Measured properties

B4H10 was studied experimentally, and its melting point equals -120 °C.
NaNH2 was studied experimentally, and its melting point equals 206 °C.